- ZnF2 (P42/mnm, rutile): unit cell (measured) a = 4.703 Å, c = 3.134 Å
- EuIn2P2 (hexagonal, 90 K): unit cell (measured) a = 4.083 Å, c = 17.595 Å
- NdGaO3 (orthorhombic): unit cell (measured) a = 5.426 Å, b = 5.502 Å, c = 7.706 Å
- Na5GdGe4O12 (R-3c): unit cell (measured) a = 22.781 Å, c = 12.994 Å